Laboratory data

composition, source, Seebeck coefficient [μV/K]
"ReSi2 (polycrystal, 1e+18 carriers per cm³, p-type, approximate impurity concentration, 300 K)", lab-measured, 80
"CuCr2Se4 (Fd-3m, spinel, 298 K)", lab-measured, 40
"ZnSb (polycrystal, 2.6e+19 carriers per cm³, doped with 0.002 at.% Ag, p-type)", lab-measured, 181
"HgBa2CaCu2O6 (Hg-1212, oxygen content 6+delta, annealed 10 h at 200 C in oxygen, 300 K)", lab-measured, 5
"Cd3(As0.8P0.2)2 (1.6e+18 carriers per cm³, n-type, zero magnetic field, 90 K)", lab-measured, -17
Ta (300 K), lab-measured, -1.9
InBi, lab-measured, -5
"Bi2S3 (polycrystal, 4.5e+17 carriers per cm³, n-type, textured, perpendicular to pressing direction, 298 K)", lab-measured, -340
"Np (older Pb reference scale, 300 K)", lab-measured, -4
"Ti0.8Hf0.2NiSn0.99Sb0.01 (polycrystal, 4.6e+20 carriers per cm³, half-Heusler, n-type, Sb-doped, 298 K)", lab-measured, -110
"Ge0.3Si0.7 (1.8e+20 carriers per cm³, p-type, B-doped, 573 K)", lab-measured, 175
"Mg3Sb2 (2e+17 carriers per cm³, p-type, melt grown in Mo crucible, 298 K)", lab-measured, 400
"Ba8Ga14Si31 (2.3e+21 carriers per cm³, type I clathrate, n-type, 298 K)", lab-measured, -50
"Y (older Pb reference scale, in the basal plane, 273 K)", lab-measured, -0.7
"Ni (older Pb reference scale, 273 K)", lab-measured, -18
"SnSe0.9Te0.1 (polycrystal, 1e+19 carriers per cm³, p-type, perpendicular to pressing direction, 800 K)", lab-measured, 323